BeO (ceramic, at 10 MHz) was studied experimentally, and its static permittivity equals 7.
Al2O3 (ceramic, at 1 MHz, 99.5% pure substrate ceramic) was studied experimentally, and its static permittivity equals 9.9.
Eu2O3 (gate dielectric) was studied experimentally, and its static permittivity equals 15.
As measured, Bi12GeO20 (in-plane clamped (partially clamped) plate) is found to have a static permittivity of 40.
SiC (300 K) was studied experimentally, and its static permittivity equals 9.6.
As measured, BaTiO3 (tetragonal perovskite, along a, 298 K) is found to have a static permittivity of 4000.
As measured, ZnSe (at 35 GHz, 296 K) is found to have a static permittivity of 8.976.
As measured, PbZn0.3067Nb0.6133Ti0.08O3 (constant stress, [111] oriented, along [111]) is found to have a static permittivity of 1000.
As measured, Ba4Nd7.9333Bi1.4Ti18O54 (ceramic, at microwave frequency) is found to have a static permittivity of 99.1.
Ca5Nb2Ti0.2Zr0.8O12 (ceramic, microwave frequency (about 4 GHz)) was studied experimentally, and its static permittivity equals 34.
Al2O3 (film, at 1 MHz, RF sputtered, Al2.1O3 with about 5% Ar) was studied experimentally, and its static permittivity equals 9.96.
As measured, Ba2.85Sr0.15Zn0.95Ga0.075Ta1.975O9 (ceramic, at microwave frequencies) is found to have a static permittivity of 29.